[measured] Cd: vacancy formation energy = 0.42 eV